Values from experiment

Experiments find that Al2SiO4F2 (topaz) has a unit cell of a = 4.64 Å, b = 8.78 Å, c = 8.37 Å.